Laboratory data

compound & method & bond length [Å] \\
\hline
Ag (for Ag-Ag) & experiment & 2.882 \\
K2NbOF5 (bond trans to another halogen, for Nb-F) & experiment & 1.84 \\
Mg3(Ce(NO3)6)2(H2O)24 (N-O(1), metal-coordinated oxygen of one nitrate, for N-O) & experiment & 1.27 \\
Na2Te (for Na-Te) & experiment & 3.17 \\
K3ReH6 (for Re-H) & experiment & 1.707 \\
AgNO2 (Imm2, orthorhombic, for N-O) & experiment & 1.248 \\
Na2O (fluorite type, for Na-O) & experiment & 2.41 \\
Rh(NH3)5Br3 (Pnma, for Rh-Br) & experiment & 2.491 \\